Researchers measured Zr0.85Y0.15O1.925 (Fm-3m, cubic fluorite, 298 K) and found that its indentation hardness is 15 GPa.